Measured properties

- Sr(NO3)2: heat of fusion (experimental) 44.56 kJ/mol
- Na2SiO3: heat of fusion (experimental) 52 kJ/mol
- Cu2S: heat of fusion (experimental) 9.6 kJ/mol
- BeF2: heat of fusion (experimental) 4.76 kJ/mol